- LiIO3 (hexagonal, clamped, in the basal plane): static permittivity (experimental) 8